compound	unit cell (lab-measured)
Ta3Co3C (Fd-3m, eta (filled Ti2Ni type))	a = 11.618 Å
LuGaMnO4 (R-3m, (1,1)-type)	a = 3.427 Å
Pb4(SO4)(CO3)2(OH)2 (leadhillite)	a = 9.09 Å, b = 11.57 Å, c = 20.74 Å
SrVO3 (Pm-3m, powder, cubic perovskite)	a = 3.842 Å
Pb0.986La0.014Zn0.1Sb0.2Zr0.336Ti0.364O3 (ceramic, tetragonal perovskite, sintered at 1050 C)	a = 4.016 Å, c = 4.052 Å
BaSiN2 (orthorhombic Cmca)	a = 5.604 Å, b = 11.366 Å, c = 7.6 Å
ClF2AsF6 (monoclinic)	a = 10.676 Å, b = 7.673 Å, c = 8.064 Å
NbP2 (NbAs2 type)	a = 8.871 Å, b = 3.266 Å
Pb4(SO4)(CO3)2(OH)2 (leadhillite)	a = 9.11 Å, b = 20.82 Å, c = 11.59 Å
AlWO3(OH)3 (anthoinite)	a = 9.21 Å, b = 11.36 Å, c = 8.26 Å
ZnGa2Se4 (tetragonal)	a = 5.51 Å
Bi4Se3	a = 4.27 Å, c = 39.9 Å
In (tetragonal, 300 K)	a = 4.6 Å, c = 4.946 Å
Tm5S7	a = 12.628 Å, b = 3.761 Å, c = 11.462 Å
TbCo0.5Cu0.5 (YNi type)	a = 4.196 Å, b = 7.35 Å, c = 5.511 Å
Hg(OH)2(HgSO4)2(H2O) (monoclinic)	a = 7.152 Å, b = 8.919 Å, c = 14.488 Å
PrZn (Pm-3m, CsCl type (B2))	a = 3.68 Å
CdSe (F-43m, zinc blende, perpendicular to surface)	a = 6.077 Å
YbFeB4 (YCrB4 type, 298 K)	c = 3.352 Å
Pb3Sb2S6 (falkmanite, monoclinic)	a = 21.63 Å
CeNi3 (P63/mmc)	a = 4.98 Å, c = 16.54 Å
Fe (Fm-3m, γ, fcc, 1634 K)	a = 3.681 Å
LuBa2Cu3O7 (orthorhombic 123)	b = 3.859 Å
CdCO3 (R-3c, calcite type)	a = 4.923 Å, c = 16.287 Å
Ti0.911Mn0.089 (Im-3m, bcc (βTi))	a = 3.232 Å
K3CO3F (R-3c)	a = 7.418 Å, c = 16.392 Å
Ca5(PO4)3(OH) (hydroxyapatite, natural)	a = 9.432 Å, c = 6.881 Å
Cs3CoBr5 (tetragonal, Cs3CoCl5 type)	a = 9.619 Å, c = 15.163 Å
LaBGeO5	a = 7.02 Å, c = 6.879 Å
PoBr4 (face-centered cubic)	a = 5.6 Å
Ag (Fm-3m, powder, fcc, in as-prepared multiphase oxide composite powder)	a = 4.089 Å
Zn0.8Mg0.2Mn2O4 (tetragonally distorted spinel, face-centred pseudo-cubic cell, 298 K)	a = 8.091 Å, c = 9.248 Å